Reported measurements

Researchers measured CsI and found that its pressure derivative of the bulk modulus is 6.1. When SnS (alpha) is measured, the pressure derivative of the bulk modulus is 5.5. Researchers measured Fe2SiO4 (fayalite, Birch-Murnaghan fit to compression data) and found that its pressure derivative of the bulk modulus is 5.4. Researchers measured CsI (Pm-3m, CsCl structure, Murnaghan fit to 45 kbar) and found that its pressure derivative of the bulk modulus is 4.5. When AgMg (isothermal, 298 K) is measured, the pressure derivative of the bulk modulus is 3.6. When Pb (isothermal, 298 K) is measured, the pressure derivative of the bulk modulus is 5.7. When K is measured, the pressure derivative of the bulk modulus is 3.9. Researchers measured MgO (298 K) and found that its pressure derivative of the bulk modulus is 4. Researchers measured NiO (Fm-3m, bunsenite, 298 K) and found that its pressure derivative of the bulk modulus is 4.1. When Fe0.943O (wüstite, adiabatic) is measured, the pressure derivative of the bulk modulus is 5.1. When MgH2 (AuSn2 type) is measured, the pressure derivative of the bulk modulus is 3.5. Researchers measured TiO2 (tetragonal, adiabatic modulus) and found that its pressure derivative of the bulk modulus is 6.8.